Reported measurements

Measurements on Mo (isothermal, 293 K) yield an elastic constant C11 of 460 GPa.
Measurements on Al (Fm-3m, fcc, 298 K) yield an elastic constant C11 of 107 GPa.